Experimental results

composition & method & refractive index \\
\hline
Al6(BO3)5F3 (P63/m, at 589 nm, jeremejevite, uniaxial outer zone, in the basal plane) & experiment & 1.7 \\
As40S45Se15 (amorphous, film, at 632.8 nm, after halogen lamp exposure) & experiment & 2.7 \\
PbSe (at 5000 nm) & experiment & 4.9 \\
SiC (P63mc, at 650.9 nm, 2H, in the basal plane) & experiment & 2.6 \\
Na3Fe(SO4)3(H2O)3 (at 589 nm, ferrinatrite, along c) & experiment & 1.6 \\
Pt (at 1000 nm) & experiment & 3.5 \\
PbNb4O11 (at 532.1 nm, least principal value) & experiment & 2.4 \\
TiO2 (I41/amd, anatase) & experiment & 2.6 \\
Al2SiO5 (at 589 nm, kyanite, natural mineral, value varies, greatest principal value) & experiment & 1.7 \\
Si0.97H0.03 (amorphous, film, at 2480 nm, reactively sputtered a-Si:H, 3 at.% H, at 0.5 eV) & experiment & 3.5 \\
KBr (Fm-3m, n infinity, electronic limit, no wavelength) & experiment & 1.5 \\
(NH4)4Th(NCS)8(H2O)2 (at 589 nm, least principal value) & experiment & 1.7 \\